Reported measurements

## TiO2 (Pbca, brookite, red light, least principal value)
Measured results
refractive index: 2.541

## Na3Mg(PO4)(CO3) (P21/m, at 589 nm, bradleyite, middle principal value)
Measured results
refractive index: 1.546

## KNbO3 (at 1500 nm, orthorhombic, middle principal value, 295 K)
Measured results
refractive index: 2.1992

## TiSi2 (at 590.4 nm, C54, along a)
Measured results
refractive index: 2.504